Reported measurements

[experimental] AlSb (bulk, 77 K): band gap = 1.69 eV
[experimental] SrSi2O2N2 (Eu2+-doped phosphor): band gap = 5.88 eV
[experimental] Ba4Ga4GeSe12 (tetragonal): band gap = 2.18 eV
[experimental] SnS (film, approximate, chemical bath deposited): band gap = 1.3 eV
[experimental] SnTe (Fm-3m, cubic): band gap = 0.26 eV
[experimental] ZnSe (E0 gap, from fit to two-LO-phonon resonance, agrees with luminescence, resonance Raman scattering, 105 K): band gap = 2.78 eV
[experimental] Zn0.49Mg0.51O (hexagonal): band gap = 4.44 eV
[experimental] (In0.60Ga0.40)2O3 (film): band gap = 4.2 eV
[experimental] CdSiAs2 (direct, A transition, electroreflectance, 300 K): band gap = 1.55 eV
[experimental] La2NiO4 (K2NiF4 type): band gap = 4.0 eV
[experimental] Cu2O (direct): band gap = 2.17 eV
[experimental] Cu2O (cubic, 0 K): band gap = 2.17 eV
[experimental] Si (extrapolated to 0 K, optical measurements, 0 K): band gap = 1.14 eV
[experimental] HfSe2 (indirect, E perpendicular to c, optical transmission, 298 K): band gap = 1.13 eV
[experimental] TaON: band gap = 2.5 eV
[experimental] InLa3Sn0.5S7 (hexagonal): band gap = 1.45 eV
[experimental] In2O3(ZnO)3: band gap = 2.6 eV
[experimental] InGaZnO4: band gap = 3.4 eV
[experimental] CuGa0.75In0.25Se2 (film, spray pyrolysis): band gap = 1.35 eV
[experimental] SnO2 (film, polycrystalline TCO film): band gap = 3.6 eV
[experimental] GaSe (layered): band gap = 2.05 eV
[experimental] RbNdNb2O7 (powder): band gap = 3.7 eV
[experimental] Al3Pb2F3(Te6F2O16) (tetragonal): band gap = 4.1 eV
[experimental] Ti2O3: band gap = 0.06 eV